Values from experiment

GePtSe (Pca21, mean of 3, for Pt-Ge) by measurement -> bond length 2.466 Å
ZnBr2 (tetrahedral metal coordination, for Zn-Br) by measurement -> bond length 2.415 Å
GdB6 (Pm-3m, CaB6 type, between B6 octahedra, for B-B) by measurement -> bond length 1.703 Å
KReO4 (I41/a, for K-O) by measurement -> bond length 2.78 Å
NiF2 (P42/mnm, rutile, shorter of two distances in octahedron, for Ni-F) by measurement -> bond length 1.98 Å
H2O (ice, covalent O-H bond, for O-H) by measurement -> bond length 0.99 Å
CuS (hP12, S-S dimer, for S-S) by measurement -> bond length 2 Å
SnPO3F (P21/c, shortest of several Sn-O distances, for Sn-O) by measurement -> bond length 2.1 Å
Hg4(AsF6)2 (shorter bond within Hg4 2+ cation, for Hg-Hg) by measurement -> bond length 2.588 Å
YCrO3 (Pnma, GdFeO3-type perovskite, mean over the BO6 octahedron, for Cr-O) by measurement -> bond length 1.984 Å
Ca0.9Li0.13Ge1.97 (P63mc, stacking variant of CaSi2 type, for Ca-Ge) by measurement -> bond length 2.99 Å
Na2CuF4 (P21/c, shortest of three distinct Cu-F distances, for Cu-F) by measurement -> bond length 1.901 Å
Hg2.86AsF6 (within infinite Hg chains, for Hg-Hg) by measurement -> bond length 2.64 Å
ThTi2O6 (C2/m, β, brannerite, shortest, four bonds, for Th-O) by measurement -> bond length 2.35 Å
KSb (for Sb-Sb) by measurement -> bond length 2.81 Å
Li (Im-3m, bcc, for Li-Li, 78 K) by measurement -> bond length 3.023 Å